Plutonium beryllide is a metal, with no bandgap.

BiPt has no bandgap: it is a metal.

PtTl₂ has a bandgap of 0 eV. It is a metal.

PtTi₃ has a bandgap of 0 eV. It is a metal.

For U₂Pt₂In, the bandgap is zero.

BaPtSi₃ is a metal, with no bandgap.